| compound | unit cell, experimental |
|---|---|
| Rh3Ta (Pm-3m, L1_2) | a = 3.86 Å |
| Nb3Rh (Pm-3n, polycrystal, W3O type (cP8)) | a = 5.132 Å |
| CeO2 (Fm-3m, powder, minor phase in V-Ti-Cr-Fe alloy) | a = 5.409 Å |
| CaZrTi2O7 (zirconolite-3T, natural mineral) | a = 7.287 Å, c = 16.886 Å |
| ZnGa2Te4 (tetragonal) | a = 8.36 Å |
| PbS (quenched from 780 C) | a = 5.936 Å |
| UO3 (β) | a = 3.91 Å, b = 14.33 Å, c = 10.34 Å |
| In (tetragonal A6, face-centred tetragonal cell, 298 K) | a = 4.598 Å, c = 4.947 Å |
| Fe3O4 (magnetite) | a = 8.399 Å |
| MnWO4 (huebnerite) | a = 4.84 Å, b = 5.76 Å, c = 4.97 Å |
| CdAs2 (I4122, powder) | a = 7.95 Å, c = 4.67 Å |
| Ba3NpO6 ((pseudo-)cubic, pseudo-cubic cell) | a = 8.86 Å |